{"formula": "BaF2 (free interstitial, for F)", "source": "experimental", "interstitial migration energy [eV]": 0.76}
{"formula": "SrF2 (for F)", "source": "experimental", "interstitial migration energy [eV]": 0.75}
{"formula": "AgCl (for Ag)", "source": "experimental", "interstitial migration energy [eV]": 0.055}
{"formula": "AgCl (Fm-3m, sodium chloride structure, for Ag)", "source": "experimental", "interstitial migration energy [eV]": 0.15}
{"formula": "PbF2 (Fm-3m, β, fluorite, 100 ppm La3+ doped, for F)", "source": "experimental", "interstitial migration energy [eV]": 0.48}
{"formula": "CdS (singly ionized Cd interstitial, for Cd, 723 to 923 K)", "source": "experimental", "interstitial migration energy [eV]": 0.6}
{"formula": "BaF2 (migration enthalpy, for F)", "source": "experimental", "interstitial migration energy [eV]": 0.78}
{"formula": "Cu (average of experimental values, for Cu)", "source": "experimental", "interstitial migration energy [eV]": 0.11}
{"formula": "W (bcc, for W)", "source": "experimental", "interstitial migration energy [eV]": 0.054}
{"formula": "BaF2 (for F)", "source": "experimental", "interstitial migration energy [eV]": 0.79}
{"formula": "AgCl (Fm-3m, rocksalt, jump types not distinguished, defect interactions neglected, for Ag)", "source": "experimental", "interstitial migration energy [eV]": 0.16}
{"formula": "C (Fd-3m, diamond, self-interstitial, irradiated diamond, for C)", "source": "experimental", "interstitial migration energy [eV]": 1.68}
{"formula": "AgCl (non-collinear interstitialcy, for Ag)", "source": "experimental", "interstitial migration energy [eV]": 0.104}
{"formula": "Ge (p-type, electron-irradiated, approximate, for Ga, 220 to 270 K)", "source": "experimental", "interstitial migration energy [eV]": 0.4}
{"formula": "Mo (Im-3m, bcc, for Mo)", "source": "experimental", "interstitial migration energy [eV]": 0.083}
{"formula": "AgCl (for Ag)", "source": "experimental", "interstitial migration energy [eV]": 0.1}
{"formula": "CaF2 (Fm-3m, fluorite, for F)", "source": "experimental", "interstitial migration energy [eV]": 1.04}